Reported measurements

Fe0.688Ti0.312 (for Fe, 1123 to 1373 K) | experimental | diffusion prefactor D0 0.8 cm²/s
C (P63/mmc, graphite, for C) | experimental | diffusion prefactor D0 0.91 cm²/s